Laboratory data

BaFe12O19 (powder, hexaferrite, 2b site, for Fe, 300 K) by measurement -> hyperfine field 40 T
BaCr2Fe10O19 (P63/mmc, magnetoplumbite, 12k site, for Fe, 298 K) by measurement -> hyperfine field 41 T
Fe3O4 (A site, Fe(III), for Fe, 298 K) by measurement -> hyperfine field 49 T
Y1.5Gd1.5Al0.2Cr0.2Fe4.6O12 (Ia-3d, powder, garnet, octahedral (a) site, for Fe, 298 K) by measurement -> hyperfine field 48 T
Gd2Fe14C (16k2 site, for Fe, 4.2 K) by measurement -> hyperfine field 35 T
Fe9S11 (smythite, sextet 1 of 3, for Fe, 298 K) by measurement -> hyperfine field 22 T
Fe1.9Mn1.1Al (fct disordered, average of field distribution; sample also contains L21 phase, for Fe, 80 K) by measurement -> hyperfine field 19 T
Fe7Se8 (average over Fe sites, for Fe) by measurement -> hyperfine field 24 T